composition, source, Debye temperature [K]
Ca0.9Sr0.1F2 (diffraction), lab-measured, 399
"Mg33.5Zn40Ga26.5 (Frank-Kasper-type quasicrystal, calorimetric)", lab-measured, 353
"Al (fit to specific heat near half the Debye temperature, calorimetric)", lab-measured, 398
TiO2 (P42/mnm), lab-measured, 600
"Cu (from low-temperature T^3 term, calorimetric)", lab-measured, 345
"Nb3Sn (elastic, 300 K)", lab-measured, 324
"C (Fd-3m, diamond, limit as T approaches 0 K)", lab-measured, 2230
CdSnAs2 (from data near 4 K), lab-measured, 234
Ge, lab-measured, 362
Cu (calorimetric), lab-measured, 335
"Ti0.7163Cr0.2837 (β (bcc), from measured elastic constants by VRH averaging, elastic)", lab-measured, 377
"Ti0.9064Cr0.0936 (β, derived from measured elastic constants by VRH averaging, elastic, 298 K)", lab-measured, 334
LiBr (from measurements near half the Debye temperature), lab-measured, 340
Sm2O3, lab-measured, 426
"Fe (from low-temperature T^3 law, calorimetric)", lab-measured, 455
"Ag (low-temperature limit, calorimetric, 0 K)", lab-measured, 226
"KCl0.923Br0.077 (Fm-3m, rock salt, from room-temperature elastic constants, Hill average, elastic, 298 K)", lab-measured, 222.9
Al (crystalline state), lab-measured, 426
B, lab-measured, 1250
Ba8NiZn6.6Ge38.4 (from thermal expansion), lab-measured, 200
Nb, lab-measured, 275.15
Al, lab-measured, 374
"Zn (fitted where Cv is about half the Dulong-Petit value, calorimetric)", lab-measured, 234